Values from experiment

In the laboratory, Mn3(AsO4)2(H2O)4 (at 589 nm, sterlinghillite, minor Zn, Mg, Fe, along c) shows a refractive index of 1.656.
In the laboratory, ZnS (film, evaporated film) shows a refractive index of 2.3.
In the laboratory, SiO2 (P41212, at 589 nm, cristobalite, along c) shows a refractive index of 1.484.
In the laboratory, SiO2 (P41212, at 589 nm, keatite, in the basal plane) shows a refractive index of 1.522.
In the laboratory, GaAs (at 1e+06 nm) shows a refractive index of 3.606.
In the laboratory, As2S3 (amorphous, at 1150 nm, 298 K) shows a refractive index of 2.46.
According to lab measurements, Mg5(CO3)4(OH)2(H2O)4 (Pmmm, at 589 nm, hydromagnesite, middle principal value) has a refractive index of 1.53.
According to lab measurements, SiO2 (amorphous, film, near-infrared) has a refractive index of 1.444.
In the laboratory, Na0.408Ca0.592Al1.592Si2.408O8 (at 589 nm, low plagioclase (labradorite), least principal value) shows a refractive index of 1.5582.
According to lab measurements, P2O5 (at 589 nm, tetragonal, along c) has a refractive index of 1.624.
According to lab measurements, Al2O3 (R-3c, at 700 nm, corundum, ruby, 0.05-1 wt% Cr2O3 doped, in the basal plane) has a refractive index of 1.763.
According to lab measurements, NaAlSi2O6(H2O) (at 589 nm, analcime, single value) has a refractive index of 1.49.
According to lab measurements, NH4H2PO4 (at 406.2 nm, along c) has a refractive index of 1.4914.
According to lab measurements, PbS2O6(H2O)4 (at 656 nm, in the basal plane) has a refractive index of 1.6295.
According to lab measurements, ZrO2 (P21/c, at 589 nm, baddeleyite, middle principal value) has a refractive index of 2.236.
According to lab measurements, Ag (at 550 nm, bulk metal) has a refractive index of 0.055.
According to lab measurements, CdSe (at 10000 nm, along c, 298 K) has a refractive index of 2.4475.
According to lab measurements, Tl3AsSe3 (n_infinity, electronic long-wavelength limit, along c) has a refractive index of 3.16.
In the laboratory, Cu (at 124 nm) shows a refractive index of 1.04.
In the laboratory, KClO3 (at 589 nm, monoclinic, least principal value, 298 K) shows a refractive index of 1.409.
According to lab measurements, Si (at 800 nm, 298 K) has a refractive index of 3.68.
In the laboratory, SiC (at 755 nm, moissanite, in the basal plane) shows a refractive index of 2.616.
In the laboratory, NaCa3(UO2)(CO3)3SO4F(H2O)4 (at 589 nm, along c) shows a refractive index of 1.532.
According to lab measurements, CaTiOSiO4 (at 589 nm, greatest principal value) has a refractive index of 2.093.
In the laboratory, H2O (at 589 nm, hexagonal ice, in the basal plane, 270 K) shows a refractive index of 1.3091.
In the laboratory, ZnCl2 (I-42d, at 589 nm, α, greatest principal value) shows a refractive index of 1.713.
According to lab measurements, NH4Gd(SeO4)2 (at 589 nm, least principal value) has a refractive index of 1.681.
In the laboratory, SiC (P63mc, 6H, visible range) shows a refractive index of 2.6.
According to lab measurements, CaSiO3 (at 589 nm, greatest principal value) has a refractive index of 1.654.
According to lab measurements, SrTiO3 (at 632.8 nm) has a refractive index of 2.389.
According to lab measurements, KF(H2O)2 has a refractive index of 1.35.
According to lab measurements, Al (film, at 380 nm) has a refractive index of 0.37.